Reported measurements

Measurements on (K0.49Na0.51)0.98Li0.02(Nb0.77Ta0.18Sb0.05)O3 (ceramic, BaZrO3-modified, eps33 at constant stress, poled) yield a static permittivity of 1210. Measurements on Sr5Ta4O15 (ceramic, at microwave frequency) yield a static permittivity of 43.5.